Measurements on V (298 K) yield a linear thermal expansion coefficient of 8.28 10⁻⁶/K.
By experiment, one obtains for Sr0.02Ba0.075Yb0.1Co4Sb12 (Im-3, skutterudite, 160 to 245 K) a linear thermal expansion coefficient of 8.85 10⁻⁶/K.
By experiment, one obtains for Be (293 to 973 K) a linear thermal expansion coefficient of 17.8 10⁻⁶/K.
Measurements on Ti (>99% purity) yield a linear thermal expansion coefficient of 9 10⁻⁶/K.
By experiment, one obtains for Cr5B3 (300 to 1300 K) a linear thermal expansion coefficient of 13.7 10⁻⁶/K.
Measurements on Al (Fm-3m, fcc, 293 K) yield a linear thermal expansion coefficient of 22.41 10⁻⁶/K.
Measurements on Ag3Co(CN)6 (along a) yield a linear thermal expansion coefficient of 140 10⁻⁶/K.
Measurements on Al2O3 (in the basal plane, 1300 K) yield a linear thermal expansion coefficient of 9.97 10⁻⁶/K.
By experiment, one obtains for BaTiO3 (cubic, 400 K) a linear thermal expansion coefficient of 8.6 10⁻⁶/K.
Measurements on BeO (alpha, 373 K) yield a linear thermal expansion coefficient of 5.35 10⁻⁶/K.
By experiment, one obtains for MgAl2O4 (Fd-3m, spinel, 298 to 473 K) a linear thermal expansion coefficient of 5.6 10⁻⁶/K.
By experiment, one obtains for CdS (greenockite, along c, 298 K) a linear thermal expansion coefficient of 4 10⁻⁶/K.
By experiment, one obtains for Er (P63/mmc, hcp, in the basal plane) a linear thermal expansion coefficient of 7.5 10⁻⁶/K.
Measurements on SnO2 (along c, 300 to 680 K) yield a linear thermal expansion coefficient of 5.6 10⁻⁶/K.
Measurements on GaN (along a, 600 K) yield a linear thermal expansion coefficient of 5 10⁻⁶/K.
By experiment, one obtains for Se (metallic, 313 K) a linear thermal expansion coefficient of 36.8 10⁻⁶/K.